compound, source, reflectance [%]
"Fe (at 589 nm, largest of several measurements, 300 K)", experimental, 51.7
"Eu (at 600 nm, smooth surface, 298 K)", experimental, 62
"BaTiO3 (at 2000 nm, polished surface)", experimental, 15
"Ag4SeS (at 546 nm, aguilarite, monoclinic, in air, R1 (minimum) polarisation direction)", experimental, 33.9
"Al (film, at 800 nm, standard technical mirror layer, fresh)", experimental, 85
"PbTeCl2 (at 400 nm, kolarite, R2, maximum)", experimental, 26.1
"Ag3Mn2Pb4Sb7As4S24 (P21/c, at 548.3 nm, oyonite, Rmin of bireflectant section)", experimental, 32.5
"Fe3(SiO4)2 (at 589 nm, laihunite, natural mineral)", experimental, 12.39
Ni (at 10600 nm), experimental, 97
"Fe2O3 (R-3c, at 400 nm, hematite, mean of natural grains, unpolarised, specular)", experimental, 29.7
"Ag (Fm-3m, green light)", experimental, 95.5
"Au (at 546 nm, native gold)", experimental, 77.8
Ni (at 300 nm), experimental, 41.3
"RuS2 (at 589 nm, laurite, natural mineral, may contain some Os, Ir)", experimental, 40.3
"Cd (at 600 nm, polished surface, 293 K)", experimental, 76.5
Cr (at 1600 nm), experimental, 76
"Bi (white light (3050 K source), relative to pyrite 54.5%, 298 K)", experimental, 67.9
"W (Im-3m, at 5000 nm, bcc)", experimental, 97
"Si3N4 (amorphous, at 206.6 nm)", experimental, 19
Ir (at 2480 nm), experimental, 94.4
"Cu3(CO3)2(OH)2 (at 1000 nm, azurite, mean over grain orientations, in air, unpolarised)", experimental, 7.9
"PtAs2 (at 460 nm, sperrylite)", experimental, 55
"Cu3AsS4 (Pmn21, enargite, red light, greatest principal value)", experimental, 24.66
"PbAgSbS3 (at 546 nm, freieslebenite, in air, R1 (lower) polarisation direction)", experimental, 35.6
"Ag (film, at 2000 nm)", experimental, 98.9
Pt (at 1500 nm), experimental, 80.6
"SnS (Pnma, at 400 nm, herzenbergite, R2, higher of two polarisations)", experimental, 52.9
"Ag3Mn2Pb4Sb7As4S24 (P21/c, at 652.3 nm, oyonite, Rmax of bireflectant section)", experimental, 36.5
"Pb14Ag5Sb21S48 (P21/c, at 400 nm, fizélyite, R2, higher of two polarised reflectances)", experimental, 48.3
"Pt (at 650 nm, polished surface)", experimental, 67
"Cu2S (chalcocite, ore microscopy, visible light)", experimental, 32.2
"Au (at 413 nm, 300 K)", experimental, 36